Values from experiment

Experiment gives V (at 632.8 nm) an extinction coefficient of 3.

Experiment gives Cr5Si3 (film, at 12398 nm, polycrystalline film) an extinction coefficient of 16.

Experiment gives Cr2O3 (film, at 564 nm) an extinction coefficient of 0.23.

Experiments find that Al (at 633 nm) has an extinction coefficient of 7.1.

Experiment gives Pt (at 265 nm) an extinction coefficient of 2.

Experiment gives Al2O3 (film, at 215 nm, 158.6 nm film, homogeneous-film fit) an extinction coefficient of 0.003.

Experiments find that H2O (ice, microwave, centimetre wavelengths, 253 K) has an extinction coefficient of 0.00055.

Experiment gives Sb (at 589 nm, bulk metal) an extinction coefficient of 4.5.

Experiments find that NaCl (at 155 nm) has an extinction coefficient of 1.1.

Experiment gives LiF (film, at 248 nm) an extinction coefficient of 0.001.

Experiments find that Ni (at 400 nm, 298 K) has an extinction coefficient of 2.4.

Experiment gives Mn (at 1937 nm) an extinction coefficient of 6.

Experiments find that Ni (film, at 1611 nm) has an extinction coefficient of 8.

Experiment gives Ti (at 10000 nm, bulk sample) an extinction coefficient of 18.

Experiments find that VO2 (film, at 633 nm, tetragonal rutile-like, metallic phase, above 340 K transition) has an extinction coefficient of 0.6.

Experiments find that Ag (film, at 1000 nm, 298 K) has an extinction coefficient of 6.8.